Reported measurements

According to lab measurements, TlBr0.457I0.543 (at 643.8 nm, 298 K) has a refractive index of 2.6.

In the laboratory, SiO2 (amorphous, at 800 nm, fused silica) shows a refractive index of 1.4.